Experiment gives Ba2MnSe3 (from data above 300 K) a Curie-Weiss temperature of -150 K.

Experiments find that KFe4Sb12 (Im-3, filled skutterudite) has a Curie-Weiss temperature of 85 K.

Experiments find that Rb2FeCl5(H2O) (high-temperature analysis) has a Curie-Weiss temperature of -35 K.

Experiment gives UO2 (Fm-3m, CaF2 type) a Curie-Weiss temperature of -220 K.

Experiments find that NdRhIn5 (tetragonal, along [100]) has a Curie-Weiss temperature of -32 K.

Experiment gives Cs2MnNiF6 (12R) a Curie-Weiss temperature of -78 K.

Experiment gives CeTl3 (Pm-3m, AuCu3 type, fit above about 73 K) a Curie-Weiss temperature of -4 K.

Experiments find that TmN (Fm-3m, ceramic, B1, sintered powder) has a Curie-Weiss temperature of 0 K.

Experiments find that MnCr2S4 (Fd-3m, spinel) has a Curie-Weiss temperature of 10 K.

Experiments find that YbMnO3 (P63cm, hexagonal, along c) has a Curie-Weiss temperature of -175 K.

Experiments find that Bi0.75Pb0.25Fe0.5Cr0.25Ti0.25O3 (ceramic, double perovskite) has a Curie-Weiss temperature of -400 K.

Experiments find that Rb0.5Cs0.5CoF3 (6H) has a Curie-Weiss temperature of -135 K.

Experiments find that GdBa2Cu3O7 (oxygen content 6+delta) has a Curie-Weiss temperature of -6 K.

Experiment gives NiO (face-centred cubic) a Curie-Weiss temperature of -1310 K.

Experiment gives Eu0.6Nd0.4O0.6N0.4 (Fm-3m, NaCl type) a Curie-Weiss temperature of 70 K.

Experiment gives KCrF3 (tetragonally distorted perovskite) a Curie-Weiss temperature of 5 K.

Experiments find that Zn0.999918Mn0.000082 (polycrystal, 82 ppm Mn, cold-rolled, fit 2.7-50 K) has a Curie-Weiss temperature of -1 K.

Experiments find that La0.75Ca0.25MnO3 (Curie-Weiss fit at 1610 Oe) has a Curie-Weiss temperature of 175 K.

Experiment gives MnS (Fm-3m, NaCl type) a Curie-Weiss temperature of -528 K.

Experiments find that PrFeSi (P4/nmm, PbFCl type) has a Curie-Weiss temperature of 35 K.

Experiments find that NiO has a Curie-Weiss temperature of -1310 K.

Experiment gives Tb (in the basal plane) a Curie-Weiss temperature of 239 K.

Experiment gives HoB4 (powder) a Curie-Weiss temperature of -14 K.

Experiment gives Fe2F5(H2O)2 (powder) a Curie-Weiss temperature of -256.1 K.

Experiment gives CrCl2(H2O)4 (94 to 323.8 K) a Curie-Weiss temperature of 0 K.

Experiment gives CsTi(SO4)2(H2O)12 a Curie-Weiss temperature of -10 K.

Experiment gives Cr2O5 a Curie-Weiss temperature of -140 K.

Experiments find that HoPd2Sn (Fm-3m, L2_1 (Heusler)) has a Curie-Weiss temperature of -6.2 K.

Experiment gives U3Sb4 a Curie-Weiss temperature of 155 K.

Experiment gives Nd (P63/mmc, dhcp (ABAC), from slope below 145 K, along c) a Curie-Weiss temperature of 0 K.

Experiments find that PrCo4P9Ge3 (Im-3, filled skutterudite) has a Curie-Weiss temperature of -24.8 K.

Experiment gives CuCr2S4 (Fd-3m, spinel) a Curie-Weiss temperature of 390 K.